Reported measurements

(La1.05S1.05)1.14NbS2 (polycrystal, lattice part, in-plane of textured sample, in the basal plane, 950 K) | measured | thermal conductivity 0.9 W/(m K)
Be (P63/mmc, hcp, 473 K) | measured | thermal conductivity 134 W/(m K)
Pd (800 K) | measured | thermal conductivity 87 W/(m K)
(PbS)1.18(TiS2)2 (ceramic, misfit layer compound, lattice part, n-type, spark plasma sintered, 775 K) | measured | thermal conductivity 1.1 W/(m K)
Sn (288 K) | measured | thermal conductivity 60 W/(m K)
Ru (polycrystal, 1200 K) | measured | thermal conductivity 83 W/(m K)
Mg0.2Co0.2Ni0.2Cu0.2Zn0.2O (film, rock salt, epitaxial on MgO (100), tetragonally strained) | measured | thermal conductivity 2.9 W/(m K)
S (orthorhombic, 293 K) | measured | thermal conductivity 0.28 W/(m K)
MgSiO3 (enstatite, 293 K) | measured | thermal conductivity 4.5 W/(m K)
LiIO3 (along c, 300 K) | measured | thermal conductivity 0.65 W/(m K)
(SnS)1.2(TiS2)2 (ceramic, misfit layer, lattice part, n-type, spark plasma sintered, 700 K) | measured | thermal conductivity 0.3 W/(m K)
Nb (normal state, RRR = 10, 50 K) | measured | thermal conductivity 46 W/(m K)
LiH (98% pure, in hydrogen, 323 K) | measured | thermal conductivity 12 W/(m K)
Al (99.996% pure, 298 K) | measured | thermal conductivity 238 W/(m K)
SiO2 (amorphous, fused silica, 300 K) | measured | thermal conductivity 1.4 W/(m K)
Be (100 K) | measured | thermal conductivity 890 W/(m K)
La2(Zr0.7Ce0.3)2O7 (ceramic, solid-state synthesised sample, 973 K) | measured | thermal conductivity 0.91 W/(m K)
SiC (ceramic, bulk density 3.0 g/cm3, 298 K) | measured | thermal conductivity 71 W/(m K)
Ge0.97Mn0.03Te (polycrystal, 1e+21 carriers per cm³, rhombohedral, lattice part, 298 K) | measured | thermal conductivity 2 W/(m K)
Ge (n-type, 293 K) | measured | thermal conductivity 59 W/(m K)
Al2O3 (corundum, 1473 K) | measured | thermal conductivity 5.3 W/(m K)
Cu (polycrystal, computed from measured diffusivity, 773 K) | measured | thermal conductivity 351 W/(m K)
Al (commercial purity 99.5% Al) | measured | thermal conductivity 220 W/(m K)
Au0.703Cu0.297 (composition read as wt%, 273 K) | measured | thermal conductivity 56 W/(m K)